Reported measurements

NaVF4 (NaNbO2F2 type) | measured | unit cell a = 7.9 Å, b = 5.36 Å, c = 7.54 Å
Sr (fcc) | measured | unit cell a = 6.08 Å
Al8Cu4Nd (I4/mmm, Mn12Th type) | measured | unit cell a = 8.79 Å, c = 5.14 Å
ZrC0.98 (Fm-3m, B1 (NaCl type)) | measured | unit cell a = 4.7 Å
CdO (Fm-3m, halite, 298 K) | measured | unit cell a = 4.7 Å
CdTe | measured | unit cell a = 6.47 Å
LiMnPO4 (olivine, Pnma setting) | measured | unit cell a = 10.45 Å, b = 6.1 Å, c = 4.73 Å
SmCl(OH)2 (c-axis unique setting, gamma 112 deg) | measured | unit cell a = 6.18 Å, b = 6.75 Å, c = 3.82 Å
CuAlO2 (R-3m, delafossite) | measured | unit cell a = 2.86 Å, c = 16.96 Å
CdAs2 (I4122, tetragonal, 300 K) | measured | unit cell a = 7.95 Å, c = 4.68 Å
Zn2SnO4 (Fd-3m, spinel) | measured | unit cell a = 8.63 Å
Ba0.5Ca0.3Sr0.2TiO3 (ceramic, cubic, 298 K) | measured | unit cell a = 3.94 Å
Dy2O3 (B-type (monoclinic)) | measured | unit cell a = 13.87 Å, b = 3.52 Å, c = 8.59 Å
Pd3Pb2Te2 (pašavaite, orthorhombic) | measured | unit cell a = 8.6 Å, b = 5.94 Å, c = 6.32 Å
Ca2SiO4 (α, stabiliser present) | measured | unit cell a = 5.46 Å
K2RbC60 (fcc) | measured | unit cell a = 14.27 Å
Zr0.8Hf0.2MgMo3O12 (powder, orthorhombic, 298 K) | measured | unit cell a = 9.58 Å, b = 9.5 Å, c = 13.19 Å
Cu (Fm-3m, fcc, 1343 K) | measured | unit cell a = 3.69 Å
AlCa3Cd17 (R3) | measured | unit cell a = 22.13 Å, c = 27.11 Å
Ca2Mn2(Si4O11(OH)2)(OH)2(H2O)2 (ruizite) | measured | unit cell a = 11.95 Å, b = 6.17 Å, c = 9.03 Å
LaS (Fm-3m, NaCl type) | measured | unit cell a = 5.86 Å
Tc2Al (I4/mmm, MoSi2 type) | measured | unit cell a = 2.98 Å, c = 9.5 Å
TlInS2 (R-3m, α-NaFeO2 type, normal conditions, quenched high-pressure phase) | measured | unit cell a = 3.83 Å, c = 22.23 Å
Na2ZnCl4 (powder, chrysoberyl type) | measured | unit cell a = 13.7 Å, b = 8.05 Å, c = 6.4 Å